By experiment, one obtains for CoAl a Young's modulus of 300 GPa.
Measurements on Ta (Im-3m, bcc) yield a Young's modulus of 189 GPa.
Measurements on SiC (ceramic, pressureless sintered, SiC > 98%) yield a Young's modulus of 400 GPa.
Measurements on Cu (293 K) yield a Young's modulus of 124 GPa.
By experiment, one obtains for SiC (ceramic, hot isostatically pressed, with sintering additives) a Young's modulus of 450 GPa.
Measurements on Ti0.4Zr0.4Ta0.2 (polycrystal, β, solution-treated at 1173 K, 298 K) yield a Young's modulus of 75 GPa.
By experiment, one obtains for Cr3C2 (film, approximate value) a Young's modulus of 400 GPa.
By experiment, one obtains for Al2O3 (ceramic, extrapolated to zero porosity, 298 K) a Young's modulus of 422 GPa.